formula	density (lab-measured) [g/cm³]
Gd (given as specific gravity, 293 K)	7.901
MgAl2O4 (Fd-3m, spinel, 299 K)	3.582
CsCaI3 (Eu2+-doped)	4.06
NbO (fcc)	7.26